Band gap
- lanthanum dicarbide (LaC2): 0 eV
- La2CaB10O19: 8.3 eV